Table 5. Forbidden gap of some solids
Material	E_g (eV)
LaGa2	0
lanthanum titanium trioxide	0.2
lanthanum chromium oxide	3.21
La4FeSb2S10	1.0